{"formula": "PrBa0.5Sr0.5Co2O5 (Pm-3m, cubic perovskite, 3d3/2; oxygen content 5+delta; one value for Ba-deficient series x=0-0.08, for Ba)", "source": "experimental", "core-level binding energy [eV]": 794.8}
{"formula": "Gd (4d, unresolved, for Gd)", "source": "experimental", "core-level binding energy [eV]": 141}
{"formula": "SiC (powder, Si 2p3/2, Si-C component, for Si)", "source": "experimental", "core-level binding energy [eV]": 100.8}
{"formula": "Fe2O3 (2p3/2, for Fe)", "source": "experimental", "core-level binding energy [eV]": 710.5}
{"formula": "Au (4d5/2, for Au)", "source": "experimental", "core-level binding energy [eV]": 335.1}
{"formula": "Se (L1 (2s), for Se)", "source": "experimental", "core-level binding energy [eV]": 1654}
{"formula": "K (2s, relative to Fermi level, for K)", "source": "experimental", "core-level binding energy [eV]": 378.6}
{"formula": "Co (2p1/2, for Co)", "source": "experimental", "core-level binding energy [eV]": 792.9}
{"formula": "TiO2 (Ti 2p1/2, reference position, for Ti)", "source": "experimental", "core-level binding energy [eV]": 464.3}
{"formula": "K3PdF6 (powder, 1s, higher of two peaks, for F)", "source": "experimental", "core-level binding energy [eV]": 688.6}
{"formula": "TiO2 (I41/amd, anatase, 2p3/2, for Ti)", "source": "experimental", "core-level binding energy [eV]": 459.41}
{"formula": "Ga (2p1/2, for Ga)", "source": "experimental", "core-level binding energy [eV]": 1143.2}
{"formula": "Sr3WO6 (powder, double perovskite, 1s, lattice oxygen, doped with 0.5% Mn4+, for O)", "source": "experimental", "core-level binding energy [eV]": 527.8}
{"formula": "Lu2O3 (4s, for Lu)", "source": "experimental", "core-level binding energy [eV]": 506}
{"formula": "Co2P (2p3/2, for P)", "source": "experimental", "core-level binding energy [eV]": 129.4}
{"formula": "SrMn0.98Ni0.02O3 (P63/mmc, powder, hexagonal, 2p3/2, Ni3+ component, for Ni)", "source": "experimental", "core-level binding energy [eV]": 855.7}
{"formula": "Bi2WO6 (powder, orthorhombic, 4f5/2, for W)", "source": "experimental", "core-level binding energy [eV]": 37.4}
{"formula": "Eu (3p3/2 (M3), relative to Fermi level, for Eu)", "source": "experimental", "core-level binding energy [eV]": 1484}
{"formula": "Sr (4p3/2, for Sr)", "source": "experimental", "core-level binding energy [eV]": 20.1}
{"formula": "CaSO4 (1s, whiskers, survey spectrum, for O)", "source": "experimental", "core-level binding energy [eV]": 532}
{"formula": "YBa2Cu3O7 (film, Ba 4d5/2 main component, approximate, oxygen content 7-δ, for Ba)", "source": "experimental", "core-level binding energy [eV]": 88.3}
{"formula": "Mo (2p1/2, for Mo)", "source": "experimental", "core-level binding energy [eV]": 2626}
{"formula": "Ir (4f7/2, for Ir)", "source": "experimental", "core-level binding energy [eV]": 60}
{"formula": "Ta3N5 (film, 4f5/2, porous nanocrystalline film, residual oxygen, for Ta)", "source": "experimental", "core-level binding energy [eV]": 26.5}
{"formula": "Cd (4s1/2, for Cd)", "source": "experimental", "core-level binding energy [eV]": 108}
{"formula": "Ag (3d5/2, Ni Fermi edge zero, for Ag)", "source": "experimental", "core-level binding energy [eV]": 368.27}
{"formula": "Bi2MoO6 (powder, 4f7/2, for Bi)", "source": "experimental", "core-level binding energy [eV]": 159.1}
{"formula": "Na (2s, for Na)", "source": "experimental", "core-level binding energy [eV]": 63.5}
{"formula": "TiO2 (powder, 2p3/2, 85% anatase/15% rutile support with 0.3 wt% Au-Pd, for Ti)", "source": "experimental", "core-level binding energy [eV]": 459.2}
{"formula": "AlF3 (powder, ϑ, Al 2s, referenced to Au 4f7/2 at 84 eV, for Al)", "source": "experimental", "core-level binding energy [eV]": 122.3}
{"formula": "Au (4f7/2, energy-scale calibration line, for Au)", "source": "experimental", "core-level binding energy [eV]": 83.98}
{"formula": "KF (3p, relative to vacuum, charging corrected, for K)", "source": "experimental", "core-level binding energy [eV]": 21.7}